Experimental results

| compound | refractive index, experimental |
|---|---|
| BN (P63/mmc, hexagonal (graphite-like), infrared, 300 K) | 1.8 |
| Cu(UO2)2(PO4)2(H2O)8 (P4/n, at 589 nm, meta-torbernite, along c) | 1.626 |
| KIO4 (at 486 nm, tetragonal, in the basal plane) | 1.6346 |
| Al2SiO5 (at 589 nm, fibrolite (sillimanite), birefringent) | 1.66 |
| KAlSi3O8 (at 589 nm, microcline, single listed value) | 1.53 |
| SrSO4 (at 589 nm, celestite, least principal value) | 1.62 |
| CoCl2(H2O)6 (at 589 nm, albrittonite, middle principal value) | 1.55 |
| LiNaSiO3 (at 589 nm, middle principal value) | 1.557 |
| Fe2SiO4 (at 589 nm, fayalite, greatest principal value) | 1.875 |
| InSb (at 371.2 nm) | 3.528 |
| Cd2MgCl6(H2O)12 (at 589 nm, middle principal value, 298 K) | 1.5331 |
| Ca3Mg(SiO4)2 (at 589 nm, merwinite, middle principal value) | 1.712 |